{"formula": "K2Pb8P4Cr2O24F2 (P63/m, powder, apatite, nominal composition)", "source": "experimental", "unit cell": "a = 10.1 Å, c = 7.41 Å"}
{"formula": "La0.7Sr0.3MnO3 (bulk, pseudocubic cell)", "source": "experimental", "unit cell": "a = 3.875 Å"}